formula, source, formation enthalpy [kcal/mol]
Pb3O4 (298 K), measured, -175.6
K2Si2O5 (298 K), measured, -574.7